AlTh(UO2)7(PO4)4O2(OH)5(H2O)15 (P-1, althupite) by measurement -> density 3.9 g/cm³